Reported measurements

| composition | bulk modulus [GPa], experimental |
|---|---|
| NaCl (Fm-3m, halite, adiabatic) | 24.7 |
| UO2 (Fm-3m, fluorite, adiabatic, from single-crystal constants, 296 K) | 208.9 |
| C (Fd-3m, diamond) | 444.8 |
| RbCl (6-coordinated) | 16.7 |
| Co2SiO4 (Fd-3m, γ (spinel), isothermal, fitted together with K' = 3.1, 298 K) | 210 |
| Fe (P63/mmc, hcp, extrapolated to zero pressure from high-pressure data, 298 K) | 174 |
| Cd (hexagonal, Reuss value from single-crystal elastic constants, 200 K) | 50.5 |
| Rb (Im-3m, bcc) | 3.14 |
| CaF2 (from single-crystal elastic constants) | 86 |
| Bi (I) | 31.5 |
| Mg3.38Al1.24Si3.38O12 (garnet (pyrope-majorite), isothermal) | 160 |
| Ni (approximate value) | 170 |
| CaO (isothermal, 298 K) | 112 |
| MgAl2O4 (isothermal, isotropic average from single-crystal moduli, 500 K) | 200.8 |
| Bi2Sr2CaCu2O8 (85 K superconducting phase, from ambient and 1 GPa data) | 58.8 |
| Si | 97.8 |
| NaBH4 (tetragonal) | 22.2 |
| BaF2 (Fm-3m, fluorite, isothermal, converted from adiabatic, 298 K) | 56.26 |
| Ni (300 K) | 186 |
| Mg1.76Fe0.24SiO4 (Fd-3m, ringwoodite, adiabatic, hydrous with 1.00 wt% H2O) | 177 |
| RbI (Fm-3m, NaCl structure, adiabatic, 298 K) | 10.5 |
| Sr | 12.2 |
| Si3N4 | 249 |
| Dy (α, hexagonal) | 40.5 |
| Mg1.8Fe0.2SiO4 (Fd-3m, ringwoodite, hydrous, about 1 wt% H2O; adiabatic, VRH average, 298 K) | 176 |
| Ni2GeO4 | 203 |
| NaMgF3 (orthorhombic perovskite, adiabatic, isotropic average, 298 K) | 75.7 |
| NaCl (Fm-3m, rock salt, adiabatic, 300 K) | 25.04 |
| Fe (120 K) | 171.1 |
| Pb (cubic, 200 K) | 46.2 |
| MgCO3 | 100 |
| Hf (Voigt-Reuss-Hill average from elastic constants) | 108.5 |